Measured properties

By experiment, one obtains for Al2O3 (polycrystal, liquid metal, with Fe) a work of adhesion of 0.603 J/m².
Measurements on SiO2 (two to five layer graphene on silicon oxide, with C) yield a work of adhesion of 0.31 J/m².